Values from experiment

compound & method & second-harmonic coefficient [pm/V] \\
\hline
KH2PO4 (d36) & experiment & 0.43 \\
Se (at 10600 nm, trigonal (32), d11) & experiment & 96.3 \\
BaB2O4 (at 1064 nm, β, d33, absolute value) & experiment & 0.04 \\
LiTaO3 (d15) & experiment & -1.3 \\
ZnO (at 1058.2 nm, d31) & experiment & 2.1 \\
NH4H2PO4 (at 632.8 nm, tetragonal, d36) & experiment & 0.57 \\
LiTaO3 (R3c, at 1060 nm, d31, congruent composition) & experiment & 0.9 \\
KH2PO4 (at 1064.2 nm, d36, absolute value) & experiment & 0.39 \\